Tl has a bandgap of 0 eV. It is a metal. The bandgap of Tl4CdI6 is 2.8 eV.